Measured properties

Na2CaFe2As2Mo6O28(H2O)15 (sodium betpakdalite) by measurement -> monoclinic angle β 94.5 °
Ni50.4Mn29.4Ga20.2 (polycrystal, 7M martensite, microwire after ordering anneal, 298 K) by measurement -> monoclinic angle β 93.5 °
Pb5Bi24Se41 (monoclinic) by measurement -> monoclinic angle β 93.35 °
Al2(UO2)3(PO4)2(OH)6(H2O)10 (phuralumite) by measurement -> monoclinic angle β 112 °
NaMgF(SO4)(H2O)2 (uklonskovite) by measurement -> monoclinic angle β 113.2 °
La11Ni4Ge6 (La11Ni4Ge6 type) by measurement -> monoclinic angle β 106.13 °
CaY(CO3)2F (synchysite) by measurement -> monoclinic angle β 102.45 °
Dy5Cl11 by measurement -> monoclinic angle β 90.23 °
CaSO4(H2O)0.5 (bassanite, 298 K) by measurement -> monoclinic angle β 90.27 °
Ca2SiO4 (β) by measurement -> monoclinic angle β 85.45 °
Ca5Pd2 (mS28) by measurement -> monoclinic angle β 97.3 °
CsNbO3 (monoclinic) by measurement -> monoclinic angle β 93.3 °
Al13Co4 (τ2-Al13Co4, primitive monoclinic) by measurement -> monoclinic angle β 107.94 °
Rb9O2 by measurement -> monoclinic angle β 104.51 °
Na7.13Ag0.87Ge4Se10 (monoclinic) by measurement -> monoclinic angle β 105.7 °
HfS3 (ZrSe3 type) by measurement -> monoclinic angle β 97.38 °
CoSO4H2O by measurement -> monoclinic angle β 116.33 °
Gd6Br7C2 by measurement -> monoclinic angle β 124.73 °
Fe6Ge4Li (monoclinic) by measurement -> monoclinic angle β 113.94 °
Ca2YRuO6 (rock-salt-ordered double perovskite) by measurement -> monoclinic angle β 90.25 °
K0.30MoO3 (blue bronze, I-centred monoclinic cell) by measurement -> monoclinic angle β 94.895 °
Mn5C2 (Mn5C2 type) by measurement -> monoclinic angle β 97.7 °
VO(OH)2 (duttonite) by measurement -> monoclinic angle β 90.6 °
H2S2O7 by measurement -> monoclinic angle β 109.2 °